Q: What refractive index has been measured for SrTiO3 (at 656.3 nm, Verneuil boule)?
A: 2.38.

Q: What refractive index has been measured for NH4H2PO4 (in the basal plane)?
A: 1.53.

Task: give the experimental result for CaF2 (at 435 nm, Eu-doped scintillator).
Answer: refractive index 1.44

Q: What refractive index has been measured for NaNO2 (at 1065 nm, least principal value)?
A: 1.3395.

Task: give the experimental result for Ni (yellow light).
Answer: refractive index 1.79

Task: give the experimental result for Ag (at 10000 nm, 300 K).
Answer: refractive index 8.22

Task: give the experimental result for MgF2 (polycrystal, approximate, hot-pressed, infrared).
Answer: refractive index 1.36

Task: give the experimental result for CsAlOCO3(H2O)2 (at 589 nm, greatest principal value).
Answer: refractive index 1.547

Task: give the experimental result for NH4H2PO4 (at 500 nm, 298 K).
Answer: refractive index 1.51

Task: give the experimental result for SrSO4 (at 486 nm, celestine, least principal value, 291 K).
Answer: refractive index 1.6273

Q: What refractive index has been measured for NaNO3 (at 589 nm, soda-niter, in the basal plane)?
A: 1.5874.

Task: give the experimental result for Cd(OH)2 (at 589 nm, middle principal value).
Answer: refractive index 1.802